Laboratory data

Experiment gives C (Fd-3m, polycrystal, diamond, CVD film, 60-270 um thick) a Young's modulus of 1070 GPa.

Experiment gives Co0.4930Al0.5030 (Pm-3m, polycrystal, B2, 298 K) a Young's modulus of 294 GPa.

Experiments find that Fe (whisker, along fibre axis) has a Young's modulus of 193 GPa.

Experiments find that Mo (bcc) has a Young's modulus of 334 GPa.

Experiment gives W (polycrystal, indentation modulus, unimplanted, 200-300 nm depth) a Young's modulus of 394 GPa.

Experiment gives Ge (along [110], 300 K) a Young's modulus of 138 GPa.

Experiments find that Ta (polycrystal, 293 K) has a Young's modulus of 186 GPa.

Experiment gives Ni3Sn4 (monoclinic) a Young's modulus of 141 GPa.